Laboratory data

formula	magnetic order (lab-measured)
CsFeF3 (hexagonal)	ferrimagnetic
GdCd (Pm-3m, CsCl type)	ferromagnetic
PuAsSe (P4/nmm, ZrSiS type)	ferromagnetic
NdCd (Pm-3m, CsCl type, sample with excess rare earth)	ferromagnetic
La0.7Ca0.3MnO3 (ceramic, orthorhombic perovskite)	ferromagnetic
Ba0.84K0.16Fe2As2 (coexists with superconductivity at 4.2 K)	antiferromagnetic
Sr2CuO2Cl2 (K2NiF4 type)	antiferromagnetic
Yb2V2O7 (Fd-3m, pyrochlore)	ferromagnetic